Laboratory data

AlN (at 225 nm, along c, 300 K) was studied experimentally, and its refractive index equals 2.7.